Values from experiment

In the laboratory, Co shows a melting point of 1491 °C.
In the laboratory, Tl2GeTe5 (congruent) shows a melting point of 322 °C.
According to lab measurements, NH4H2PO3 (P21/c, monoclinic) has a melting point of 123 °C.
In the laboratory, Y3Al5O12 (garnet) shows a melting point of 1970 °C.
In the laboratory, FeS (approximate) shows a melting point of 1200 °C.
In the laboratory, Bi2O3 shows a melting point of 828 °C.
In the laboratory, O2 (solid, triple point) shows a melting point of -218.83 °C.
In the laboratory, H2S2 shows a melting point of -89.5 °C.
According to lab measurements, BaMoO4 has a melting point of 1480 °C.
According to lab measurements, K3NbF8 (congruent) has a melting point of 780 °C.
In the laboratory, Mn(NO3)2(H2O)4 shows a melting point of 37 °C.
In the laboratory, CaS (oldhamite) shows a melting point of 2450 °C.
In the laboratory, Fe (commercial purity, ingot iron) shows a melting point of 1540 °C.
According to lab measurements, CsI (Tl-doped scintillator) has a melting point of 621 °C.
In the laboratory, Ga3Te3Br (congruent) shows a melting point of 733 °C.
In the laboratory, B shows a melting point of 2100 °C.
In the laboratory, Na shows a melting point of 97 °C.
In the laboratory, TlVO3 shows a melting point of 424 °C.
In the laboratory, Ag2HgSnS4 (orthorhombic) shows a melting point of 660 °C.
In the laboratory, RuO4 (yellow modification) shows a melting point of 25 °C.
In the laboratory, Pb3SeO5 (incongruent) shows a melting point of 740 °C.
In the laboratory, Te (A8) shows a melting point of 449.5 °C.
In the laboratory, PbO shows a melting point of 870 °C.
According to lab measurements, H2O (ice) has a melting point of 0 °C.
In the laboratory, PbBi2Se4 (incongruent) shows a melting point of 700 °C.
According to lab measurements, H2 (solid) has a melting point of -258.98 °C.
According to lab measurements, CaTeO4 (approximate) has a melting point of 1000 °C.
According to lab measurements, ThSe1.1 (selenium-rich phase boundary) has a melting point of 1680 °C.
In the laboratory, AgPO3 shows a melting point of 490 °C.
In the laboratory, Dy shows a melting point of 1407 °C.
In the laboratory, NaBH4 (melts with decomposition) shows a melting point of 505 °C.
In the laboratory, Fe2TiO4 (spinel) shows a melting point of 1395 °C.